Measured properties

CaBr2 (for Ca-Br) | experimental | bond length 2.94 Å
Nb3Sn (Pm-3n, A15, for Nb-Nb) | experimental | bond length 2.6445 Å
CdBr2 (CdX2 type, for Cd-Br) | experimental | bond length 2.782 Å
Cu(NO3)2 (shorter of the listed distances for this pair, for N-O) | experimental | bond length 1.15 Å
BiVO4 (I41/a, tetragonal scheelite type, for V-O) | experimental | bond length 1.73 Å
Sn (α, for Sn-Sn) | experimental | bond length 2.8 Å
P2O5 (amorphous, bridging bonds, for P-O) | experimental | bond length 1.581 Å
LiH (Fm-3m, NaCl type, for H-Li) | experimental | bond length 2.04 Å
Pb0.45Ca0.55Fe0.5Ta0.5O3 (ceramic, perovskite, average B-site to oxygen distance, for Fe/Ta-O) | experimental | bond length 1.97 Å
PbSe (Fm-3m, NaCl type (B1), for Pb-Se) | experimental | bond length 3.061 Å
Sn (gray tin, for Sn-Sn) | experimental | bond length 2.8 Å
MnF2 (average of 2.10-2.13 A, for Mn-F) | experimental | bond length 2.12 Å
KNa3Al4Si4O16 (P63, nepheline, mean of T2 tetrahedron, for Si-O) | experimental | bond length 1.612 Å
Zn2P2O7 (C2/c, α, shortest at Zn(2) site, for Zn-O) | experimental | bond length 1.929 Å
Nd (for Nd-Nd) | experimental | bond length 3.62 Å
(NH4)2SiP4O13 (mean of six Si-O in SiO6 octahedron, for Si-O) | experimental | bond length 1.771 Å
FeTiO3 (R-3, ilmenite, for Ti-O) | experimental | bond length 1.8742 Å
BeSe (zincblende, for Be-Se) | experimental | bond length 2.2 Å
K2Pt(CN)4Br0.30(H2O)3 (intrachain Pt-Pt distance, for Pt-Pt) | experimental | bond length 2.88 Å
Tl2Mo6Se6 (P63/m, shortest Tl-Se, for Tl-Se) | experimental | bond length 3.4 Å
Sc3NiC4 (Sc(2) site, for Sc-C) | experimental | bond length 2.3692 Å
MoO3 (shortest of three fitted Mo-O shells, about 2 O atoms, for Mo-O) | experimental | bond length 1.69 Å
Yb2Si2O7 (C2/m, monoclinic, C2/m, average over 6-coordinate Yb site, for Yb-O) | experimental | bond length 2.24 Å
MnCl2 (R-3m, CdCl2 type, for Mn-Cl) | experimental | bond length 2.58 Å